CdMo6S8 has no gap: it is a metal. NaInS2 is a semiconductor whose gap is 2.3 eV. The gap of CdDy2S4 is approximately 2.5 eV. Consider Na6Cd7S10, which has a gap of 2.62 eV.